Experimental results

## MnAl (K1)
Experimental results
magnetic anisotropy constant: 1 MJ/m³